Values from experiment

La1.8Sr0.2CuO4 (positive temperature coefficient above 150 K, along c, 300 K) was studied experimentally, and its resistivity equals 80000 μΩ cm.

As measured, RuO2 (P42/mnm, film, rutile, CVD at 350 C) is found to have a resistivity of 50 μΩ cm.

As measured, Sb (293 K) is found to have a resistivity of 44 μΩ cm.

As measured, In (298 K) is found to have a resistivity of 9.913 μΩ cm.

Mg (commercially pure, 293 K) was studied experimentally, and its resistivity equals 4.2 μΩ cm.

As measured, Fe (99.99% pure, 298 K) is found to have a resistivity of 9.71 μΩ cm.

As measured, Sn (273 K) is found to have a resistivity of 11.15 μΩ cm.

As measured, UNiAl (P-62m, ZrNiAl type, approximate, small anisotropy between c and plane, 300 K) is found to have a resistivity of 150 μΩ cm.

Pt (bulk metal, 273 K) was studied experimentally, and its resistivity equals 9.81 μΩ cm.

As measured, Sr (polycrystal, 78.2 K) is found to have a resistivity of 5 μΩ cm.

As measured, Y (hexagonal, 298 K) is found to have a resistivity of 65 μΩ cm.

TiC was studied experimentally, and its resistivity equals 52.5 μΩ cm.

TiC was studied experimentally, and its resistivity equals 59.9 μΩ cm.

Lu (polycrystal, 273.2 K) was studied experimentally, and its resistivity equals 54 μΩ cm.

Tm (295 K) was studied experimentally, and its resistivity equals 62.5 μΩ cm.

As measured, VB2 is found to have a resistivity of 16 μΩ cm.